Experimental results

Q: What density has been measured for Fe3S4 (Fd-3m, greigite, directly measured, natural mineral)?
A: 4.049 g/cm³.

Q: What density has been measured for Zr (P6/mmm, ω)?
A: 6.59 g/cm³.

Task: give the experimental result for LiNi0.5Co0.5O2.
Answer: density 4.9 g/cm³

Task: give the experimental result for Sr(Cr0.5Re0.5)O3 (perovskite-type).
Answer: density 7.074 g/cm³

Q: What density has been measured for RbH (Fm-3m, rock salt, X-ray density)?
A: 2.59 g/cm³.

Task: give the experimental result for MgO (ceramic, indicative value).
Answer: density 3.6 g/cm³

Task: give the experimental result for Al4Cu9 (body-centred cubic).
Answer: density 6.85 g/cm³

Task: give the experimental result for Pu (α, 294 K).
Answer: density 19.8 g/cm³

Q: What density has been measured for Nb3Al?
A: 7.2 g/cm³.

Q: What density has been measured for NaAlSi2O6 (jadeite, 298 K)?
A: 3.33 g/cm³.

Task: give the experimental result for KAlMg(Si4O10)(OH)2 (aluminoceladonite).
Answer: density 3 g/cm³

Task: give the experimental result for Kr (Fm-3m, fcc (A1), 82 K).
Answer: density 3.005 g/cm³